{"formula": "BaTiO3 (ceramic, poled)", "source": "measured", "Young's modulus [GPa]": 110}
{"formula": "Cu (polycrystal, wire, no electric current)", "source": "measured", "Young's modulus [GPa]": 122}
{"formula": "Nb2SnC (211 MAX phase)", "source": "measured", "Young's modulus [GPa]": 216}
{"formula": "Ag (polycrystal, worked, 291 K)", "source": "measured", "Young's modulus [GPa]": 79}
{"formula": "C (film, diamond, CVD polycrystalline film)", "source": "measured", "Young's modulus [GPa]": 1140}
{"formula": "SiO2 (amorphous)", "source": "measured", "Young's modulus [GPa]": 81}
{"formula": "Mo (bcc, 773 K)", "source": "measured", "Young's modulus [GPa]": 282}
{"formula": "Mg (hcp, minimum over directions, along 53.3 deg from c)", "source": "measured", "Young's modulus [GPa]": 44}
{"formula": "Sr(Zr0.9Yb0.1)O2.95 (ceramic)", "source": "measured", "Young's modulus [GPa]": 150}
{"formula": "GaN (hexagonal, Voigt average of measured single-crystal stiffnesses)", "source": "measured", "Young's modulus [GPa]": 305}
{"formula": "TiC (polycrystal, typical average value, 298 K)", "source": "measured", "Young's modulus [GPa]": 462}
{"formula": "Al (99.5% purity)", "source": "measured", "Young's modulus [GPa]": 73}
{"formula": "Al (film, approximate)", "source": "measured", "Young's modulus [GPa]": 70}
{"formula": "Cu (Fm-3m, fcc)", "source": "measured", "Young's modulus [GPa]": 118}
{"formula": "Fe3Si", "source": "measured", "Young's modulus [GPa]": 203}
{"formula": "C ((110) face, diamond)", "source": "measured", "Young's modulus [GPa]": 1160}